Laboratory data

[experimental] Ti (film, thin film after annealing at 350 C): resistivity = 70 μΩ cm
[experimental] Ir (fcc, 293 K): resistivity = 5.11 μΩ cm
[experimental] W (average value for heating conductor, 1273 K): resistivity = 33.2 μΩ cm
[experimental] Na (Im-3m, bcc, limit for highest purity, annealed, 273 K): resistivity = 4.27 μΩ cm